Reported measurements

[experimental] HgBa2Ca2Cu3O8 (zero pressure): superconducting temperature = 134 K
[experimental] Mo6S8Tl (R-3, Mo6PbS8 type): superconducting temperature = 8.7 K
[experimental] Sc3Rh4Ge13 (Pr3Rh4Sn13 type, cP40): superconducting temperature = 1.9 K
[experimental] La0.9Th0.1C1.5 (A2C3 structure, cubic): superconducting temperature = 12.9 K
[experimental] RhMo (P63/mmc, A3): superconducting temperature = 1.97 K
[experimental] AuTh2 (I4/mcm, C16): superconducting temperature = 3.08 K
[experimental] Si0.238V0.747C0.016 (Pm-3n, A15): superconducting temperature = 16.5 K
[experimental] FeSe0.98 (polycrystal, tetragonal): superconducting temperature = 8 K
[experimental] Ba(Fe0.938Co0.062)2As2 (film, maximum Tc versus Co content): superconducting temperature = 24 K
[experimental] La80Ru20 (amorphous, zero resistivity): superconducting temperature = 2.6 K
[experimental] Bi1.06NbSe2.95 (ZFC-FC merging at 5 Oe, EDX composition): superconducting temperature = 2.6 K
[experimental] Li2Mo6S8 (hR15): superconducting temperature = 4.2 K